Values from experiment

Measurements on SiC (ceramic, sintered, 298 K) yield a thermal conductivity of 71 W/(m K). By experiment, one obtains for GdVO4 (1% Nd-doped, in the basal plane) a thermal conductivity of 9.6 W/(m K). By experiment, one obtains for Nb (polycrystal, bcc, 99.97 wt% pure, recrystallized) a thermal conductivity of 54.1 W/(m K). Measurements on Mg0.98Fe0.02SiO3 (polycrystal, enstatite, average over crystal orientations, 298 K) yield a thermal conductivity of 4.34 W/(m K). By experiment, one obtains for Zn (P63/mmc, hcp, 173 K) a thermal conductivity of 115.1 W/(m K). Measurements on Ag (>99.98% pure, 573 K) yield a thermal conductivity of 407.05 W/(m K). By experiment, one obtains for Cu0.7Zn0.3 (solid solution, 70:30 nominal, 300 K) a thermal conductivity of 100 W/(m K). Measurements on Ta4AlC3 (lattice part, 300 K) yield a thermal conductivity of 19 W/(m K).